Experimental results

When TiO2 (n-type) is measured, the band gap is 3.2 eV.